Laboratory data

Pb5Sb4S11 (boulangerite, white light, natural mineral, mean value) by measurement -> reflectance 41 %
CuFeS2 (chalcopyrite, white-light average, not a single wavelength) by measurement -> reflectance 45 %
Ag (at 600 nm, freshly prepared polished mirror) by measurement -> reflectance 93 %
Ag (at 320 nm, reflectance minimum) by measurement -> reflectance 6 %
Si (at 620 nm, mainly polished surfaces, 298 K) by measurement -> reflectance 35 %
PbAs2S4 (P21/c, at 400 nm, sartorite, R2, polished section) by measurement -> reflectance 44 %
Fe (at 589 nm, native iron mineral, may contain Ni) by measurement -> reflectance 58 %
GaAs (at 250 nm, crystalline, typical value, 298 K) by measurement -> reflectance 60 %